formula & method & bond length [Å] \\
\hline
TeCl4 (three short bonds, three longer at 2.929 A, for Te-Cl) & experiment & 2.311 \\